Laboratory data

Researchers measured Al2O3 (amorphous, film, plasma-deposited at 480 C) and found that its breakdown field is 5 MV/cm.
Researchers measured Al2O3 (ceramic, 99% alumina, 3.85 g/cm3) and found that its breakdown field is 0.09 MV/cm.
Researchers measured ZrTiO4 (ceramic, capacitor ceramic) and found that its breakdown field is 0.32 MV/cm.
Researchers measured TiO2 (film, wet anodized) and found that its breakdown field is 1 MV/cm.
When GaN is measured, the breakdown field is 4 MV/cm.
Researchers measured GaN (approximate value) and found that its breakdown field is 3 MV/cm.
When TiO2 (P42/mnm, rutile) is measured, the breakdown field is 0.1 MV/cm.
When Al2O3 (ceramic, α, translucent, 0.9 wt% MgO) is measured, the breakdown field is 0.6 MV/cm.